Values from experiment

compound, source, magnetic order
Cs2MnCl4 (tetragonal), experimental, antiferromagnetic
PbFe0.5Ta0.5O3 (perovskite), experimental, antiferromagnetic
"La0.33Sr0.67MnO3 (film, A-type, random alloy film strained to substrate)", experimental, antiferromagnetic
"LaFeAsO (stripe-type, Fe moments in ab-plane)", experimental, antiferromagnetic